composition & method & piezoelectric coefficient d31 [pC/N] \\
\hline
BaTiO3 (ceramic, poled commercial ceramic, effective value, 298 K) & experiment & -56 \\
Na0.75Cd0.125NbO3 (ceramic, poled ceramic) & experiment & -60 \\
BaTiO3 (ceramic, typical value, poled ceramic) & experiment & -78 \\
BaTiO3 (tetragonal, [111]-poled multidomain, 15 um domains, along [111], 298 K) & experiment & -112.5 \\
Pb0.988(Ti0.48Zr0.52)0.976Nb0.024O3 (ceramic) & experiment & -171 \\
Ba0.917Ca0.083TiO3 (ceramic, poled; 95 wt% BaTiO3, 5 wt% CaTiO3, 298 K) & experiment & -58 \\
BaTiO3 (effective, [111]-poled multidomain, 13.3 um domains, along [111], 298 K) & experiment & -134.7 \\
Pb0.99Mo0.01Zr0.52Ti0.47O3 (ceramic, sintered in air, poled at 4 MV/m) & experiment & -62 \\